Measured properties

[lab-measured] Si0.976H0.024 (film, E04 (energy where absorption is 10^4 cm-1), hydrogenated microcrystalline film, grains about 6 nm, optical transmission, 298 K): optical gap = 2.1 eV
[lab-measured] Cr2O3 (film, Mg-doped, pulsed laser deposited): optical gap = 3.5 eV
[lab-measured] ZnO (P63mc, film, wurtzite, transmittance, 298 K): optical gap = 3.3 eV
[lab-measured] SnS2 (film, annealed at 300 C): optical gap = 2.4 eV
[lab-measured] InSb (direct, 300 K): optical gap = 0.2 eV
[lab-measured] ZnO (P63mc, film, wurtzite, doped with 1 wt.% Co, direct, absorbance Tauc plot): optical gap = 3.3 eV
[lab-measured] Li1.5V2O5 (film, nanocrystalline, substrate at 50 C, Li-intercalated): optical gap = 3.1 eV
[lab-measured] V2O5 (film, direct allowed fit, crystalline sputtered film, Tauc plot): optical gap = 2.7 eV